## TiO2 (at 589 nm, rutile, greatest principal value)
Lab-measured results
refractive index: 2.9

## MgCrO4(H2O)7 (at 656 nm, middle principal value)
Lab-measured results
refractive index: 1.5415

## PbWO4 (at 589 nm, stolzite, in the basal plane, 298 K)
Lab-measured results
refractive index: 2.269

## LiInS2 (at 650 nm, as-grown, middle principal value)
Lab-measured results
refractive index: 2.2265

## NiSeO4(H2O)6 (at 656.3 nm, tetragonal, in the basal plane)
Lab-measured results
refractive index: 1.5357

## MgCO3(H2O)3 (at 589 nm, nesquehonite, single value)
Lab-measured results
refractive index: 1.501

## Gd2O3 (at 5000 nm)
Lab-measured results
refractive index: 1.82

## KAlO2 (at 589 nm, cubic)
Lab-measured results
refractive index: 1.603

## Zn2(AsO4)(OH) (Pnnm, at 589 nm, adamite, natural, Laurium, least principal value)
Lab-measured results
refractive index: 1.708

## Ca2SiO4 (at 589 nm, biaxial positive form, greatest principal value)
Lab-measured results
refractive index: 1.74

## CuTeO3(H2O)2 (P212121, at 589 nm, teineite, least principal value)
Lab-measured results
refractive index: 1.767

## SiO2 (quartz, in the basal plane)
Lab-measured results
refractive index: 1.54

## MnS (Fm-3m, at 589 nm, alabandite)
Lab-measured results
refractive index: 2.7

## LiIO3
Lab-measured results
refractive index: 1.86

## Ca2SiO4 (belite, clinker mineral, α or β form, greatest principal value)
Lab-measured results
refractive index: 1.735

## Al (at 800 nm)
Lab-measured results
refractive index: 1.99

## NaCaB5O9(H2O)8 (at 589 nm, ulexite, least principal value)
Lab-measured results
refractive index: 1.496

## HfO2 (film, at 250 nm, substrate at 250 C)
Lab-measured results
refractive index: 2.15

## Y3Ga5O12 (Ia-3d, garnet, doped with about 1% Nd)
Lab-measured results
refractive index: 1.915

## FeOHSO4(H2O)2 (at 589 nm, least principal value)
Lab-measured results
refractive index: 1.588

## Zn2SiO4 (rhombohedral)
Lab-measured results
refractive index: 1.7

## NaAlAsO4F (C2/c, at 589 nm, durangite, greatest principal value)
Lab-measured results
refractive index: 1.685

## MgSeO4(H2O)6 (at 589 nm, greatest principal value)
Lab-measured results
refractive index: 1.4911

## RbAuBr4 (at 589 nm, greatest principal value)
Lab-measured results
refractive index: 2.16

## InP (at 10600 nm)
Lab-measured results
refractive index: 3.05

## PbTe (at 30000 nm)
Lab-measured results
refractive index: 3.4

## CoSO4(H2O)4 (P21/c, at 589 nm, aplowite, least principal value)
Lab-measured results
refractive index: 1.528

## Al2O3 (R-3c, at 10990 nm, corundum, in the basal plane, 298 K)
Lab-measured results
refractive index: 0.27

## K2Mn(SO4)2(H2O)6 (yellow light, propagation and polarisation direction in the optic axial plane)
Lab-measured results
refractive index: 1.487

## BaCe(CO3)2F (at 589 nm, huanghoite, along c)
Lab-measured results
refractive index: 1.603

## YAlO3 (at 589 nm, synthetic crystal, greatest principal value)
Lab-measured results
refractive index: 1.95

## MgK2(SO4)2(H2O)6 (at 589 nm, greatest principal value, 298 K)
Lab-measured results
refractive index: 1.4755